Experiment gives ZrO2 (baddeleyite) a density of 5.9 g/cm³.